As measured, CsErF4 (at 589 nm, Ng' of crystal grains, may not be principal index, greatest principal value) is found to have a refractive index of 1.5.
Ca2SiO3(OH)2 (at 589 nm, hillebrandite, single listed index) was studied experimentally, and its refractive index equals 1.6.
InSb (at 620 nm, 298 K) was studied experimentally, and its refractive index equals 4.3.
As measured, SiO (amorphous, at 632 nm, 298 K) is found to have a refractive index of 2.
As measured, Ba2TiO4 (at 589 nm, greatest principal value) is found to have a refractive index of 2.
Al4Ta3O13(OH) (P6/m, at 589 nm, simpsonite, in the basal plane) was studied experimentally, and its refractive index equals 2.
Be3Al2(SiO3)6 (P6/mcc, at 589.3 nm, beryl, in the basal plane) was studied experimentally, and its refractive index equals 1.6.
As measured, SiO2 (P41212, at 589 nm, cristobalite, average over directions) is found to have a refractive index of 1.5.